Measured properties

formula & method & melting point [K] \\
\hline
PF3Cl2 (molecular form, not PCl4PF6) & experiment & 148.2 \\
NaSCN & experiment & 580.7 \\